Values from experiment

In the laboratory, TiF2 (Fm-3m, powder, fluorite, 298 K) shows a unit cell of a = 5.155 Å.

According to lab measurements, Na2.55U1.45F8.35 (Fm-3m, α, disordered fluorite type) has a unit cell of a = 5.578 Å.

In the laboratory, Tb3Ni13B2 (P6/mmm, 298 K) shows a unit cell of a = 4.939 Å.

In the laboratory, TlBa2Ca3Cu4O11 (1234) shows a unit cell of c = 19.1 Å.

In the laboratory, Ni10P3Sn (powder, T1, Ni10P3Sn type) shows a unit cell of a = 7.672 Å.

According to lab measurements, FeO(OH) (lepidocrocite) has a unit cell of c = 3.86 Å.

In the laboratory, Ni3W3C (cubic) shows a unit cell of a = 11.17 Å.

According to lab measurements, W2B5 (P63/mmc) has a unit cell of a = 2.983 Å, c = 13.88 Å.

According to lab measurements, Mn (β, 298 K) has a unit cell of a = 6.3 Å.

In the laboratory, Zr0.9Rh0.1 (β-Zr, quenched from 1000 C) shows a unit cell of a = 3.5 Å.

In the laboratory, CsClO4 (barite type) shows a unit cell of a = 9.823 Å, b = 6.009 Å, c = 7.764 Å.

According to lab measurements, GaPt2 (β, Ge3Rh5 type) has a unit cell of a = 10.86 Å, b = 5.484 Å, c = 3.95 Å.

According to lab measurements, CdSb (286 K) has a unit cell of a = 6.471 Å.

In the laboratory, Ca (P63/mmc, hcp, 773 K) shows a unit cell of a = 3.97 Å, c = 6.49 Å.

According to lab measurements, Na3NbO4 (monoclinic) has a unit cell of a = 11.095 Å.

In the laboratory, KCeF4 (P-6, β1, hexagonal) shows a unit cell of a = 6.496 Å, c = 3.75 Å.

According to lab measurements, AsI3 (R-3, BiI3 type) has a unit cell of a = 7.187 Å.

According to lab measurements, Ni3N (hexagonal) has a unit cell of a = 2.67 Å, c = 4.307 Å.

According to lab measurements, Ba2ZnOsO6 (Fm-3m, double perovskite) has a unit cell of a = 8.098 Å.

According to lab measurements, Np (α, orthorhombic, 298 K) has a unit cell of a = 4.73 Å, b = 4.9 Å.

According to lab measurements, SrGa2S4 (orthorhombic) has a unit cell of a = 20.84 Å, b = 20.495 Å, c = 12.212 Å.

According to lab measurements, ErFe7.8Mn4.2 (I4/mmm, polycrystal, ThMn12 type, nominal composition, 298 K) has a unit cell of a = 8.468 Å, c = 4.756 Å.

In the laboratory, NH4Cl (Fm-3m, NaCl type, 523 K) shows a unit cell of a = 6.53 Å.

According to lab measurements, Na2.4CeSi6O15(H2O)2 (nonstandard Pman axis setting) has a unit cell of a = 7.309 Å, b = 14.971 Å, c = 7.135 Å.